Laboratory data

Experiment gives W (fibre or wire, along its axis) a Young's modulus of 405 GPa.

Experiments find that Co74Fe6B20 (amorphous, 298 K) has a Young's modulus of 175 GPa.

Experiment gives Al2O3 (sapphire) a Young's modulus of 405 GPa.

Experiment gives Al (99.5% purity, longitudinal) a Young's modulus of 71 GPa.

Experiments find that ZrNiSn (polycrystal, half-Heusler) has a Young's modulus of 214 GPa.

Experiments find that Tm has a Young's modulus of 75 GPa.

Experiments find that MgO (polycrystal, random orientation) has a Young's modulus of 310.9 GPa.

Experiment gives Zn (hexagonal, along 70.2 deg from c) a Young's modulus of 123.77 GPa.

Experiment gives C (Fd-3m, film, diamond, approximate) a Young's modulus of 1200 GPa.

Experiment gives Cd a Young's modulus of 57.5 GPa.

Experiments find that Dy2O3 (ceramic) has a Young's modulus of 160 GPa.

Experiments find that TiC has a Young's modulus of 455 GPa.

Experiment gives Al2O3 (FP alumina fibre, along fibre axis) a Young's modulus of 380 GPa.

Experiment gives Si (film, polysilicon, first set, 298 K) a Young's modulus of 164 GPa.

Experiment gives (ZrO2)0.974(Y2O3)0.026 (ceramic, tetragonal, sintered, density 5.835 g/cm3) a Young's modulus of 204 GPa.

Experiments find that Pb(Mg0.25Nb0.5Ti0.25)O3 (1/s11 at constant field, perpendicular to poling axis) has a Young's modulus of 37.3 GPa.

Experiment gives Zr (crystal bar, 533 K) a Young's modulus of 75.8 GPa.

Experiments find that Mg2Si has a Young's modulus of 120 GPa.

Experiment gives UO2 (ceramic, density 10.37 g/cm3, 298 K) a Young's modulus of 192.9 GPa.

Experiment gives AlN (ceramic, typical technical grade) a Young's modulus of 310 GPa.

Experiment gives WC (298 K) a Young's modulus of 650 GPa.

Experiment gives C (graphite, along c) a Young's modulus of 36.4 GPa.

Experiments find that NH4H2PO4 (45° z-cut length expander, along [110]) has a Young's modulus of 19.3 GPa.

Experiments find that CsCl has a Young's modulus of 25 GPa.

Experiments find that CsCdBr3 (P63/mmc, E1=E2, approximate, in the basal plane) has a Young's modulus of 22.2 GPa.

Experiment gives Al2O3 (ceramic, fully dense) a Young's modulus of 380 GPa.

Experiments find that Mg2B2O5 (whisker, along its axis) has a Young's modulus of 264.6 GPa.

Experiment gives Ni (140 K) a Young's modulus of 235.1 GPa.

Experiments find that SiC (reinforcing filament material) has a Young's modulus of 483 GPa.

Experiment gives SiO2 (amorphous, film, PECVD, 0.5 um thick) a Young's modulus of 64 GPa.

Experiment gives Al (293 K) a Young's modulus of 70.3 GPa.

Experiments find that Au has a Young's modulus of 81.2 GPa.